Reported measurements

By experiment, one obtains for SnMo6S8 (monoclinic Mo2S3 type, synthesised at high pressure, not Chevrel phase) a superconducting temperature of 14.4 K.
Measurements on Nb0.9Au0.1 (Im-3m, A2, arc-melted, quick-quenched) yield a superconducting temperature of 4 K.
Measurements on MgB2 (polycrystal, wire made by Mg diffusion into B fibre) yield a superconducting temperature of 39.4 K.
By experiment, one obtains for ZrB12 (Fm-3m, UB12 type (D2b)) a superconducting temperature of 5.85 K.
Measurements on Y9Co7 yield a superconducting temperature of 3 K.
Measurements on Ta3Rh (Pm-3n, A15, highest reported, composition may deviate from 3:1) yield a superconducting temperature of 10 K.
By experiment, one obtains for TiN a superconducting temperature of 5.49 K.
Measurements on ErRh4B4 (upper transition, reentrant at 0.9 K) yield a superconducting temperature of 8.5 K.
Measurements on Nb4N3 (tetragonal) yield a superconducting temperature of 7.2 K.
By experiment, one obtains for In (transition midpoint, zero field, EPT-76 scale) a superconducting temperature of 3.4145 K.
Measurements on La (α) yield a superconducting temperature of 5.1 K.
By experiment, one obtains for CaRbFe4As4 (P4/mmm, polycrystal, 1144-type, approximate onset of diamagnetism) a superconducting temperature of 36 K.
By experiment, one obtains for HgBa2Ca2Cu3O8 (Hg-1223, zero resistance) a superconducting temperature of 135 K.
Measurements on Ta0.972O0.028 (Im-3m, A2) yield a superconducting temperature of 3.48 K.
Measurements on Bi2Sr2Ca3Cu4O12 (film, n = 4, zero resistance, oxygen content nominal) yield a superconducting temperature of 84 K.
Measurements on Tl2Ba2CaCu2O8 (polycrystal, tetragonal, near single phase, oxygen content not determined) yield a superconducting temperature of 90 K.
By experiment, one obtains for Ir0.33V2.67 (Pm-3n, A15) a superconducting temperature of 1.39 K.
Measurements on B4Rh4Tm (LuRh4B4 type (oC108)) yield a superconducting temperature of 5.4 K.
Measurements on Y0.5Nd0.5Ba2Cu3O7 (powder, oxygen content 7-δ) yield a superconducting temperature of 91 K.
By experiment, one obtains for La1.885Sr0.115CuO4 (16O sample) a superconducting temperature of 27.3 K.
Measurements on Tl2Ba2CuO6 (oxygen content 6-delta, delta not stated; Tc varies with oxygen content) yield a superconducting temperature of 70 K.
Measurements on V yield a superconducting temperature of 5.39 K.
Measurements on YBa2Cu3O6.85 (ceramic, orthorhombic, oxygen content 6.8-6.9) yield a superconducting temperature of 92 K.
By experiment, one obtains for Sr2YRu0.8Cu0.2O6 (ceramic, orthorhombic double perovskite, resistive onset, broad transition) a superconducting temperature of 83 K.